Researchers measured C (film, graphene, epitaxial graphene on SiC, before fluorination, n-doped by substrate) and found that its work function is 4.45 eV.
Researchers measured Rh (outgassed surface) and found that its work function is 4.58 eV.
When Nb ((111) face) is measured, the work function is 4.66 eV.
When Ni (Fm-3m, (110) face, fcc) is measured, the work function is 4.64 eV.
Researchers measured Pt (before Cs adsorption) and found that its work function is 5.6 eV.
Researchers measured Ta (average of literature values) and found that its work function is 4.13 eV.
Researchers measured Ta (Im-3m, body-centered cubic) and found that its work function is 4.12 eV.
When Mg (polycrystal) is measured, the work function is 3.62 eV.
Researchers measured Cu ((100) face) and found that its work function is 4.59 eV.
When TiO2 (P42/mnm, rutile, reduced (n-type), approximate value) is measured, the work function is 4.6 eV.
Researchers measured Zn (average value) and found that its work function is 4.29 eV.
Researchers measured LaB6 (thermionic) and found that its work function is 2.87 eV.
When Mg (average value) is measured, the work function is 3.67 eV.
Researchers measured Mn (clean surface in vacuum) and found that its work function is 4.15 eV.
Researchers measured C (monolayer, graphene, approximate) and found that its work function is 4.5 eV.
When Mn is measured, the work function is 3.83 eV.